Experimental results

In the laboratory, Mn4B (δ) shows a unit cell of a = 14.53 Å, b = 7.293 Å, c = 4.209 Å.